Experimental results

By experiment, one obtains for KI (293 K) a Abbe number of 23.2.

Measurements on SiO2 (amorphous, fused quartz) yield a Abbe number of 67.9.

Measurements on SiO2 (quartz, along c, 293 K) yield a Abbe number of 69.

Measurements on KBr yield a Abbe number of 33.5.

By experiment, one obtains for CaCO3 (R-3c, calcite, in the basal plane, 293 K) a Abbe number of 50.

Measurements on CaCO3 (R-3c, calcite, along c) yield a Abbe number of 79.7.

Measurements on As2S3 (amorphous, infrared Abbe number, 8-12 um band, 298 K) yield a Abbe number of 48.

Measurements on SiO2 (amorphous, fused silica) yield a Abbe number of 67.6.

Measurements on CaCO3 (R-3c, calcite, in the basal plane) yield a Abbe number of 49.2.

By experiment, one obtains for SiO2 (amorphous) a Abbe number of 67.8.

Measurements on Na2Si2O5 (amorphous, e line) yield a Abbe number of 55.

Measurements on SiO2 (amorphous, 293 K) yield a Abbe number of 67.41.

By experiment, one obtains for NaCl (rock salt, d line, F and C lines, 293 K) a Abbe number of 43.2.

Measurements on C (Fd-3m, diamond) yield a Abbe number of 56.7.

Measurements on ZnSe (F-43m, sphalerite) yield a Abbe number of 8.2.

By experiment, one obtains for CaF2 a Abbe number of 95.1.

By experiment, one obtains for ZnS (infrared Abbe number, 8-12 um band) a Abbe number of 23.

By experiment, one obtains for Ge (infrared Abbe number, 3-5 um band) a Abbe number of 100.

By experiment, one obtains for SiO2 (amorphous, Type III, wet synthetic) a Abbe number of 67.7.

By experiment, one obtains for SiO2 (amorphous, fused quartz) a Abbe number of 67.6.

Measurements on Al2O3 (sapphire) yield a Abbe number of 70.5.

By experiment, one obtains for SiO2 (amorphous) a Abbe number of 67.7.

By experiment, one obtains for NH4Al(SO4)2(H2O)12 (alum) a Abbe number of 58.3.

Measurements on PbF2 (Fm-3m, fluorite) yield a Abbe number of 28.6.

Measurements on CaF2 (Fm-3m, fluorite) yield a Abbe number of 95.35.

Measurements on SiO2 (amorphous, fused silica) yield a Abbe number of 67.62.

Measurements on NaCl (infrared, 8-12 micron band) yield a Abbe number of 19.